Values from experiment

As measured, Al2O3 (κ, hexagonal) is found to have a unit cell of a = 9.7 Å.
As measured, Ga2GeSnSe6 (orthorhombic) is found to have a unit cell of a = 47.2 Å, b = 7.52 Å, c = 12.18 Å.
CaV6O16(H2O)9 (hewettite) was studied experimentally, and its unit cell equals a = 12.29 Å, b = 3.59 Å, c = 11.17 Å.
Dy0.4Er0.6Al2 was studied experimentally, and its unit cell equals a = 7.81 Å.
As measured, Sr (293 K) is found to have a unit cell of a = 6.09 Å.
As measured, CsPb4Bi3Te9 (orthorhombic) is found to have a unit cell of a = 4.45 Å, b = 42.13 Å, c = 12.74 Å.
As measured, PbTiO3 (tetragonal perovskite, 293 K) is found to have a unit cell of a = 3.9 Å, c = 4.15 Å.
As measured, U4Ga20Pt11 (U4Ga20Ni11 type) is found to have a unit cell of a = 21.15 Å, b = 4.27 Å, c = 15.69 Å.
As measured, La4O3(AsS3)2 (orthorhombic) is found to have a unit cell of a = 19.03 Å, b = 12.05 Å, c = 5.85 Å.
As measured, Cs4Si2S6 (monoclinic) is found to have a unit cell of a = 9.87 Å, b = 7.14 Å, c = 11.32 Å.
Ga3K (in alloy with 20 at% K) was studied experimentally, and its unit cell equals a = 6.27 Å, c = 14.81 Å.
As measured, In (I4/mmm, tetragonal A6, face-centred tetragonal cell, 293 K) is found to have a unit cell of a = 4.59 Å, c = 4.95 Å.
Ag2HgI4 (α, zincblende type) was studied experimentally, and its unit cell equals a = 6.4 Å.
As measured, Ga2S3 (F-43m, powder, cubic, minor phase in multiphase phosphor) is found to have a unit cell of a = 5.2 Å.
(SnSe)1.15(V1.23Se2)1 (film) was studied experimentally, and its unit cell equals c = 12.03 Å.
As measured, Cu2SnTe3 (298 K) is found to have a unit cell of a = 6.05 Å.
CeGa2 (AlB2 type) was studied experimentally, and its unit cell equals a = 4.3 Å, c = 4.31 Å.
As measured, BaPd2As2 (I4/mmm, high-temperature form, ThCr2Si2 type) is found to have a unit cell of a = 4.49 Å, c = 10.31 Å.
As measured, NdRh4B4 (P42/nmc, CeCo4B4 type) is found to have a unit cell of a = 5.33 Å, c = 7.47 Å.
As measured, BeMg2Al6O12 (R-3m, magnesiotaaffeite-6N'3S (musgravite-18R)) is found to have a unit cell of a = 5.68 Å, c = 41.15 Å.
KSeH (Fm-3m, rock-salt) was studied experimentally, and its unit cell equals a = 6.92 Å.
Fe3(PO3OH)4(H2O)4 (P21/n setting) was studied experimentally, and its unit cell equals a = 5.15 Å, b = 16.63 Å, c = 8.75 Å.
As measured, CeFe3.5Co0.5Sb12 (Im-3, polycrystal, 5.7e+21 carriers per cm³, filled skutterudite, 298 K) is found to have a unit cell of a = 9.13 Å.
As measured, CoRh2O4 (Fd-3m, spinel, quenched from 1073 K) is found to have a unit cell of a = 8.5 Å.
CuCrMnO4 (spinel) was studied experimentally, and its unit cell equals a = 8.32 Å.
PuC2 (I4/mmm, tetragonal I4/mmm, in equilibrium with carbon) was studied experimentally, and its unit cell equals a = 3.63 Å, c = 6.09 Å.
FeI2 (P-3m1, CdI2 type) was studied experimentally, and its unit cell equals a = 4.05 Å, c = 6.76 Å.
NH4I (Pm-3m, CsCl type, low-temperature form, 256 K) was studied experimentally, and its unit cell equals a = 4.37 Å.
Ba2YCu3O7 (nominal bulk value) was studied experimentally, and its unit cell equals c = 11.67 Å.
As measured, In0.77Tl0.23 (fcc austenite, high-temperature cubic phase) is found to have a unit cell of a = 4.74 Å.
As measured, Mg2Si (Fm-3m, powder, fluorite) is found to have a unit cell of a = 6.39 Å.
As measured, La (α, hcp) is found to have a unit cell of a = 3.74 Å.